Experiments find that Al2O3 (sapphire, (1-102) sapphire substrate, 293 to 673 K) has a linear thermal expansion coefficient of 7.7 10⁻⁶/K.